Measured properties

Experiments find that Sn (α (grey tin)) has a density of 5.76 g/cm³. Experiment gives HgS (cinnabar, natural) a density of 8.1 g/cm³. Experiment gives NiTe2 (melonite, natural mineral, composition may vary towards NiTe) a density of 7.73 g/cm³. Experiments find that Pb3O4 (P-4b2, tetragonal) has a density of 9.1 g/cm³. Experiments find that (NH4)3TlCl6(H2O)2 (288 to 298 K) has a density of 2.39 g/cm³. Experiments find that SrFe8Al4O19 (powder, M-type hexaferrite) has a density of 4.76 g/cm³. Experiments find that SiO2 (amorphous, 298 K) has a density of 2.203 g/cm³. Experiment gives MnI2 (hexagonal, 298 K) a density of 5.04 g/cm³. Experiments find that SrFe0.5Re0.5O3 (perovskite, from unit-cell volume) has a density of 6.992 g/cm³. Experiments find that AlB12 (monoclinic, 291 K) has a density of 2.55 g/cm³. Experiments find that Al(UO2)2(VO4)2(OH)(H2O)11 (C2/c, vanuralite, from X-ray cell) has a density of 3.16 g/cm³. Experiment gives KBiGeS4 (monoclinic, calculated from X-ray cell) a density of 4.045 g/cm³. Experiment gives BeAlSiO4(OH) (euclase, monoclinic) a density of 3.1 g/cm³. Experiment gives Ca (293 K) a density of 1.52 g/cm³. Experiments find that AlCl3 (given as relative density) has a density of 2.44 g/cm³. Experiment gives (Mg0.93Fe0.07)2SiO4 (olivine) a density of 3.31 g/cm³. Experiment gives BaMg(CO3)2 (norsethite, calculated from X-ray cell) a density of 3.84 g/cm³. Experiment gives SiC (powder, 36 um particles, about 98.5 wt% SiC) a density of 3.2 g/cm³. Experiments find that Si (Fd-3m, diamond, 99.95% purity) has a density of 2.32 g/cm³. Experiments find that SmBr3(H2O)6 (295 K) has a density of 2.971 g/cm³. Experiment gives Zr0.904Y0.192O2.096 (cubic, 9.6 mol% Y2O3-stabilised, contains some HfO2) a density of 5.948 g/cm³. Experiment gives VO (Fm-3m, NaCl structure, about 15% Schottky vacancies) a density of 5.6 g/cm³. Experiment gives Ce2(MoO4)3 a density of 4.83 g/cm³. Experiment gives (CaO)2(SiO2)(H2O) (hillebrandite, C2SH (B)) a density of 2.66 g/cm³.